Experimental results

Researchers measured BaTiO3 (ceramic, bulk ceramic) and found that its static permittivity is 1400.